By experiment, one obtains for ZnS (at 532 nm, α (hexagonal), along c) a refractive index of 2.401.
Measurements on NH4ClO4 (Pnma, at 589 nm, greatest principal value, 293 K) yield a refractive index of 1.4881.
Measurements on K2Na4Y2Si16O38(H2O)10 (P21/c, at 589 nm, monteregianite-(Y), greatest principal value) yield a refractive index of 1.517.
By experiment, one obtains for K2Ni(SO4)2(H2O)6 (at 589 nm, middle principal value) a refractive index of 1.4916.
Measurements on MgFe4(OH)2(SO4)6(H2O)20 (at 589 nm, greatest principal value) yield a refractive index of 1.575.
Measurements on LiI (long-wavelength limit, n infinity) yield a refractive index of 1.906.
Measurements on ZnSe (polycrystal, at 10600 nm, standard CVD) yield a refractive index of 2.4.
By experiment, one obtains for CaFeSiO4 (Pnma, at 589 nm, kirschsteinite, least principal value) a refractive index of 1.696.
By experiment, one obtains for CaCO3 (R-3c, at 687 nm, calcite, in the basal plane) a refractive index of 1.65.
Measurements on BaSO4 (Pnma, at 431 nm, baryte, greatest principal value, 291 K) yield a refractive index of 1.6607.
Measurements on Se (at 1060 nm, γ, hexagonal, in the basal plane, 296 K) yield a refractive index of 2.79.
Measurements on BaMnF4 (Cmc21, at 589.3 nm, greatest principal value) yield a refractive index of 1.505.